composition, source, Young's modulus [GPa]
"SiC (ceramic, sintered, bulk density 3.10 g/cm3)", measured, 400
Fe, measured, 207
Mo (fibre), measured, 329
"Y2O3 (polycrystal, 293 K)", measured, 181
Pu (monoclinic), measured, 98
Ni (typical value), measured, 210
"Ni (Fm-3m, fcc, unmagnetized)", measured, 206
"BaTiO3 (ceramic, typical ceramic, specific gravity 5.60)", measured, 117
Th (298 K), measured, 69
"ZnAl2O4 (Fd-3m, ceramic, spinel, fully dense)", measured, 242
"Al2O3 (ceramic, commercial 99% alumina)", measured, 390
"MgAl2O4 (ceramic, spinel, sintered, approximately 5% porosity)", measured, 238
Al2O3 (approximate), measured, 400
Th (fcc), measured, 79
"Ag (fcc, commercially pure, 99.9+%, 293 K)", measured, 81
Si3N4 (polycrystal), measured, 350